Values from experiment

## K2Ca(VO3)4(H2O)7 (orthorhombic)
Experimental results
density: 2.69 g/cm³

## CaMgSi2O6 (C2/c, diopside, specific gravity)
Experimental results
density: 3.2 g/cm³

## SiO2 (quartz, natural milky quartz, from specific gravity)
Experimental results
density: 2.65 g/cm³

## Mg2Al4Si5O18 (cordierite, orthorhombic)
Experimental results
density: 2.508 g/cm³